YPd3 is a metal, with no band gap. The band gap of Cu3YTe3 is approximately 0.72 eV.